{"formula": "LiOH (P4/nmm, LiOH type, corrected distance, for O-H)", "source": "measured", "bond length [Å]": 0.98}